Hg5In2Te8
Band gap: 0.7 eV

CsHgYSe3
Band gap: 2.54 eV